{"formula": "C (monolayer, graphene, high-quality graphene sample, in the basal plane)", "source": "measured", "Young's modulus [GPa]": 1000}
{"formula": "Cu (Fm-3m, fcc, 300 K)", "source": "measured", "Young's modulus [GPa]": 129}
{"formula": "Ge (polycrystal, isotropic aggregate average computed from measured single-crystal constants, 300 K)", "source": "measured", "Young's modulus [GPa]": 131.6}
{"formula": "Cu (film, 500 nm electroplated, unaged, annealed 200 C then 250 C)", "source": "measured", "Young's modulus [GPa]": 141.35}